{"formula": "Na2HAsO4(H2O)12 (first principal value, monoclinic crystal)", "source": "experimental", "static permittivity": 7.26}
{"formula": "Ba(CoTi)1.2Fe9.6O19 (ceramic, M-type hexaferrite, at 10 MHz, 3 wt% Bi2O3 and 0.75 wt% Nb2O5 additives, 4.9% porosity)", "source": "experimental", "static permittivity": 14.88}